Researchers measured Eu0.87Ca0.13B6 and found that its Curie temperature is 5.5 K.

When CeRu2Ge2 (I4/mmm, ThCr2Si2 type, transition from antiferromagnetic to ferromagnetic state) is measured, the Curie temperature is 7.5 K.

Researchers measured Co and found that its Curie temperature is 1360 K.

When Fe0.021Sn0.979S2 (approximate; Fe-doped SnS2) is measured, the Curie temperature is 31 K.

When YFe0.6Al0.4O3 (weak ferromagnet (canted antiferromagnet)) is measured, the Curie temperature is 332 K.

Researchers measured Gd (second-order magnetocaloric transition) and found that its Curie temperature is 292 K.

When Ho6Mn23 is measured, the Curie temperature is 434 K.

When MnSi (P213, B20, transition to long-pitch helical order, zero field) is measured, the Curie temperature is 29.5 K.

When HoRh4B4 (tetragonal) is measured, the Curie temperature is 6.8 K.

When Eu1.003O (Eu-rich, metal-insulator type, approximate composition) is measured, the Curie temperature is 69.3 K.

Researchers measured Gd and found that its Curie temperature is 289.15 K.

When CePt (approximate value) is measured, the Curie temperature is 6 K.